| formula | elastic constant C23 [GPa], experimental |
|---|---|
| Ga (α-Ga) | 31 |